Reported measurements

According to lab measurements, As2O5 (298 K) has a formation enthalpy of -918 kJ/mol.

According to lab measurements, MnAs (hexagonal, 298 K) has a formation enthalpy of -57 kJ/mol.

In the laboratory, BaPb shows a formation enthalpy of -150 kJ/mol.

In the laboratory, Fe2N (298 K) shows a formation enthalpy of -3.766 kJ/mol.

According to lab measurements, LaCl3(H2O)7 (triclinic) has a formation enthalpy of -3165 kJ/mol.

According to lab measurements, ZrCl4 has a formation enthalpy of -962.32 kJ/mol.

In the laboratory, WCl4 (NbCl4 type) shows a formation enthalpy of -469 kJ/mol.

According to lab measurements, V6O13 (298 K) has a formation enthalpy of -4456 kJ/mol.

In the laboratory, Cu2O (cuprite, 298.15 K) shows a formation enthalpy of -170.06 kJ/mol.

In the laboratory, HReO4 (298 K) shows a formation enthalpy of -762.3 kJ/mol.

In the laboratory, MoO3(H2O)1 (hexagonal, 298 K) shows a formation enthalpy of -1072 kJ/mol.

According to lab measurements, LiClO4(H2O)3 (hexagonal) has a formation enthalpy of -1298 kJ/mol.

In the laboratory, KOH (orthorhombic) shows a formation enthalpy of -425 kJ/mol.

According to lab measurements, KCN (298 K) has a formation enthalpy of -119 kJ/mol.

In the laboratory, SrC2 (298 K) shows a formation enthalpy of -84.6 kJ/mol.

According to lab measurements, VCl2 (298 K) has a formation enthalpy of -427 kJ/mol.

According to lab measurements, TlBr (Pm-3m, CsCl type, 298 K) has a formation enthalpy of -172.3 kJ/mol.

According to lab measurements, SiO2 (low quartz (α), 298 K) has a formation enthalpy of -910.7 kJ/mol.

In the laboratory, AlH3 (polymeric solid, 298 K) shows a formation enthalpy of -11 kJ/mol.

According to lab measurements, Sn(SO4)2 (298 K) has a formation enthalpy of -1648.5 kJ/mol.

In the laboratory, Na0.68Ca0.66Al1.99Si3.01O10(H2O)2.647 (mesolite, 298.15 K) shows a formation enthalpy of -5947.1 kJ/mol.

According to lab measurements, FeCO3 (trigonal) has a formation enthalpy of -753 kJ/mol.

In the laboratory, FeBr2 (CdI2 type) shows a formation enthalpy of -251.1 kJ/mol.

According to lab measurements, NbF5 (monoclinic, 298 K) has a formation enthalpy of -1813 kJ/mol.

In the laboratory, KI (298 K) shows a formation enthalpy of -328 kJ/mol.

According to lab measurements, BaO (mean of two measurements, 298 K) has a formation enthalpy of -527.6 kJ/mol.

In the laboratory, BiO (R3m, 298 K) shows a formation enthalpy of -209 kJ/mol.

According to lab measurements, ReO2 (298 K) has a formation enthalpy of -432.9 kJ/mol.

In the laboratory, DyCl3 (C2/m, monoclinic AlCl3 type, 298 K) shows a formation enthalpy of -989 kJ/mol.

In the laboratory, HfRh (standard enthalpy, calorimetry at 1400 K) shows a formation enthalpy of -191.6 kJ/mol.

According to lab measurements, Ag8Tl2S5 (298 K) has a formation enthalpy of -269 kJ/mol.

According to lab measurements, SiI4 (cubic, 298 K) has a formation enthalpy of -189.5 kJ/mol.